Experimental results

- Al2O3 (ceramic, 99.9% alumina): Young's modulus (experimental) 400 GPa
- Ni (in tension): Young's modulus (experimental) 207 GPa
- SiO2 (quartz, whisker, along whisker axis): Young's modulus (experimental) 76 GPa
- Al2O3 (polycrystal, continuous Nextel 610 fiber): Young's modulus (experimental) 370 GPa
- KF (Fm-3m): Young's modulus (experimental) 41 GPa
- SiC (ceramic, direct sintered, density 3.147 g/cm3): Young's modulus (experimental) 427 GPa
- MgO (derived from single-crystal elastic compliances, along [111]): Young's modulus (experimental) 350.1 GPa
- Nb3Sn (Pm-3n, polycrystal, A15, doped with 2 at.% Zr, 300 K): Young's modulus (experimental) 153 GPa
- SiO2 (quartz, X-cut, along a): Young's modulus (experimental) 78.3 GPa
- Se (helical chain, in the basal plane, 300 K): Young's modulus (experimental) 13 GPa
- Cd (hexagonal): Young's modulus (experimental) 64 GPa
- Cr2AlC (ceramic): Young's modulus (experimental) 285 GPa
- SiO2 (quartz, X-cut): Young's modulus (experimental) 78.3 GPa
- SiC (polycrystal, cubic, 293 K): Young's modulus (experimental) 402 GPa
- CaCO3 (R-3c, polycrystal, calcite, quasi-isotropic average): Young's modulus (experimental) 84 GPa
- C (polycrystal, diamond, free-standing MPACVD film, 770-775 um thick): Young's modulus (experimental) 860 GPa